Experimental results

By experiment, one obtains for Si3N4 (hexagonal) a Young's modulus of 304 GPa.
Measurements on Al (Fm-3m, fcc, in tension) yield a Young's modulus of 69 GPa.
By experiment, one obtains for Cu (annealed) a Young's modulus of 130 GPa.
By experiment, one obtains for UO2 (ceramic) a Young's modulus of 230 GPa.
By experiment, one obtains for TiO2 (P42/mnm, rutile) a Young's modulus of 293 GPa.
By experiment, one obtains for Ti (polycrystal, spark plasma sintered matrix) a Young's modulus of 105 GPa.
Measurements on Pb0.50Sn0.50Te (Fm-3m, 6.8e+19 carriers per cm³, NaCl type, along [111], 298 K) yield a Young's modulus of 37 GPa.
Measurements on SiC (whisker) yield a Young's modulus of 470 GPa.
By experiment, one obtains for Cu2Sb (intermetallic grain in 70Bi-20Sb-10Cu solder) a Young's modulus of 101 GPa.
Measurements on W (fibre or wire) yield a Young's modulus of 407 GPa.
By experiment, one obtains for SiO2 (P42/mnm, stishovite, isotropic aggregate average from single-crystal elastic constants, 298 K) a Young's modulus of 536 GPa.
By experiment, one obtains for Ca a Young's modulus of 23 GPa.